Laboratory data

[measured] Ba0.5Dy0.5CoO3 (orthorhombic, high-energy line, 57Co-doped sample as source, against 310 stainless steel, for Fe, 580 K): isomer shift = 0.2 mm/s
[measured] KMg1.6Fe1.2Mn0.1Ti0.1AlSi3O10(OH)2 (mica, against Fe metal; octahedral Fe3+, 8% of area, for Fe, 298 K): isomer shift = 0.31 mm/s